Experimental results

compound, source, heat capacity [J/(mol K)]
"Co (P63/mmc, hcp, 293 K)", measured, 24.41
"LiNbO3 (R3c, congruent composition, Li/Nb = 0.944, 298 K)", measured, 93